Values from experiment

composition, source, cohesive energy [kJ/mol]
"Rh (enthalpy of atomisation at 298 K, 298 K)", measured, 577
"C (standard enthalpy of atomisation at 298 K, 298 K)", measured, 717
"Ta (standard sublimation enthalpy, 298 K)", measured, 782
"V (sublimation enthalpy to atoms at 298 K, 298 K)", measured, 514.2
"Mn3O4 (atomisation enthalpy at 298 K, 298.15 K)", measured, 3226.6
"Fe (atomisation enthalpy at 298 K, 298 K)", measured, 415.5
Ir (standard enthalpy of formation of gaseous atoms), measured, 690.4
NbC, measured, 1570
"Pb (standard atomisation enthalpy at 298 K, 298 K)", measured, 195
"Yb (enthalpy of atomisation at 298 K, not 0 K, 298 K)", measured, 152.09
Sb (standard atomisation enthalpy), measured, 254
Cr, measured, 397.2